Reported measurements

[experimental] Fe (polycrystal, 99.95% purified iron sheet): saturation magnetisation = 2.15 T
[experimental] Co0.15Fe0.85 (film, magnetron sputtered): saturation magnetisation = 2.13 T
[experimental] Fe3.8Co64.2V2B22Si8 (amorphous): saturation magnetisation = 0.69 T
[experimental] Co89Fe9B2 (Fm-3m, film, fcc): saturation magnetisation = 1.6 T
[experimental] MnBi (P63/mmc, film, NiAs-type low-temperature phase, unalloyed film, perpendicular anisotropy, 298 K): saturation magnetisation = 0.83 T
[experimental] Sm2Fe17N2.5 (298 K): saturation magnetisation = 1.54 T
[experimental] Mn0.98Fe1.86O4 (300 K): saturation magnetisation = 0.441 T
[experimental] MgFe2O4 (magnesioferrite, 0 K): saturation magnetisation = 0.176 T